Laboratory data

By experiment, one obtains for WC (hexagonal) a Poisson's ratio of 0.26. By experiment, one obtains for SiC (ceramic, α, pressureless-sintered, 298 K) a Poisson's ratio of 0.14.